In the laboratory, C (graphite, printed as specific gravity) shows a density of 2.2 g/cm³.